Measured properties

## TiBr2 (298 K)
Experimental results
formation enthalpy: -390.8 kJ/mol

## UO3(H2O) (298 K)
Experimental results
formation enthalpy: -1570.3 kJ/mol

## Mn7SiO12 (braunite, 298.15 K)
Experimental results
formation enthalpy: -4260 kJ/mol

## Sr(IO3)2(H2O)
Experimental results
formation enthalpy: -1313 kJ/mol

## B2O3 (298 K)
Experimental results
formation enthalpy: -1264.4 kJ/mol

## USi2 (298 K)
Experimental results
formation enthalpy: -129.8 kJ/mol

## TaN (hexagonal, 298 K)
Experimental results
formation enthalpy: -251 kJ/mol

## TiN (Fm-3m, NaCl type)
Experimental results
formation enthalpy: -338.1 kJ/mol

## GeO2 (298 K)
Experimental results
formation enthalpy: -554.8 kJ/mol

## NbC (298 K)
Experimental results
formation enthalpy: -138 kJ/mol

## CsF (Fm-3m, B1, 298.15 K)
Experimental results
formation enthalpy: -554.7 kJ/mol

## SiO2 (tridymite, 298 K)
Experimental results
formation enthalpy: -909.1 kJ/mol